Experimental results

In the laboratory, Al (99.992% Al (AA 1199)) shows a thermal conductivity of 234 W/(m K).
According to lab measurements, SiC (ceramic, hot-pressed, 293 K) has a thermal conductivity of 130 W/(m K).